Values from experiment

formula & method & linear thermal expansion coefficient [10⁻⁶/K] \\
\hline
YAlO3 (orthorhombic, along principal axis 3) & experiment & 10.8 \\
Be (273 to 373 K) & experiment & 12.2 \\
Nb (mean coefficient, 291 to 573 K) & experiment & 7.31 \\
SiC (ceramic, alpha, sintered, negligible porosity, 255 to 866 K) & experiment & 4.01 \\
Sn (β (white tin), 273 to 373 K) & experiment & 23 \\
La0.6Sr0.4Co0.2Fe0.8O3 (oxygen nonstoichiometric, 973 K) & experiment & 15.3 \\
SiC (ceramic, sintered, 273 to 1273 K) & experiment & 5 \\
Y2W3O12 (powder, orthorhombic, along a, 293 to 1073 K) & experiment & -10.35 \\
CuBr (303 to 348 K) & experiment & 20.7 \\
Al2O3 (in the basal plane, 200 to 273 K) & experiment & 3.75 \\
HfMo2O8 (trigonal, along c, 473 to 973 K) & experiment & 39.6 \\
NaClO3 (376 K) & experiment & 49.71 \\